Reported measurements

## Al23O27N5 (ceramic, cubic)
Measured results
Young's modulus: 276 GPa

## Co0.4849Al0.5131 (Pm-3m, polycrystal, B2, 783 K)
Measured results
Young's modulus: 255 GPa

## Be (polycrystal, I-70 grade)
Measured results
Young's modulus: 304 GPa

## Pb
Measured results
Young's modulus: 23.567 GPa